{"formula": "MgPt(CN)4(H2O)7 (at 589 nm, greatest principal value)", "source": "measured", "refractive index": 1.9}
{"formula": "LuAlO3 (Ce-doped)", "source": "measured", "refractive index": 1.9}
{"formula": "CdSe (film, at 550 nm)", "source": "measured", "refractive index": 2.5}
{"formula": "SiO2 (amorphous, at 633 nm, synthetic fused silica, Suprasil)", "source": "measured", "refractive index": 1.5}
{"formula": "CrF2 (at 589 nm, greatest principal value)", "source": "measured", "refractive index": 1.5}
{"formula": "SiO2 (amorphous, at 10600 nm)", "source": "measured", "refractive index": 2.2}
{"formula": "ZnS (film, antireflection coating layer)", "source": "measured", "refractive index": 2.3}
{"formula": "Tl2Mn(SO4)2(H2O)6 (at 656.3 nm, least principal value)", "source": "measured", "refractive index": 1.6}
{"formula": "NaCl (at 1600 nm)", "source": "measured", "refractive index": 1.5}
{"formula": "Zn4Si2O7(OH)2(H2O) (at 589 nm, hemimorphite)", "source": "measured", "refractive index": 1.6}
{"formula": "FeCl2 (at 590 nm)", "source": "measured", "refractive index": 1.6}
{"formula": "Te (below the absorption edge, along c)", "source": "measured", "refractive index": 6.3}
{"formula": "H7NH4Ca2(PO4)4(H2O)2 (at 589 nm, least principal value)", "source": "measured", "refractive index": 1.5}
{"formula": "NH4H2PO4 (at 700 nm, relative to vacuum, in the basal plane, 298 K)", "source": "measured", "refractive index": 1.5}
{"formula": "Al2SiO5 (at 589 nm, kyanite, least principal value)", "source": "measured", "refractive index": 1.7}
{"formula": "CuPbAsO4OH (Pnma, at 589 nm, duftite, middle principal value)", "source": "measured", "refractive index": 2.1}